In the laboratory, Sm2(SO3)3(H2O)6 (monoclinic) shows a monoclinic angle β of 111 °.

In the laboratory, Bi6Zn2Ta4O21 (β, high-temperature form (H-BZT)) shows a monoclinic angle β of 101 °.

In the laboratory, CsAg3S2 (KCu3S2 type) shows a monoclinic angle β of 113 °.

According to lab measurements, SrFeF5 (monoclinic) has a monoclinic angle β of 96 °.

In the laboratory, As4S5 (uzonite) shows a monoclinic angle β of 100 °.

According to lab measurements, Pd4.8P has a monoclinic angle β of 96 °.

According to lab measurements, Na3Zn2SbO6 has a monoclinic angle β of 108 °.

In the laboratory, Mg2(PO4)F (wagnerite) shows a monoclinic angle β of 108 °.

According to lab measurements, Na4SnBe2Si6O16(OH)4 (sorensenite) has a monoclinic angle β of 98 °.

According to lab measurements, (NH4)2H2P2O7 (monoclinic) has a monoclinic angle β of 108 °.